Experiment gives Ag0.597Pd0.403 (polycrystal, annealed) a resistivity of 23 μΩ cm. Experiments find that Tl (residual resistivity subtracted, 80 K) has a resistivity of 3.6 μΩ cm. Experiments find that Pu (ε, high-temperature phase) has a resistivity of 114 μΩ cm. Experiment gives ZrC (cubic face-centered) a resistivity of 50 μΩ cm. Experiments find that Ag (fcc, 273 K) has a resistivity of 1.5 μΩ cm.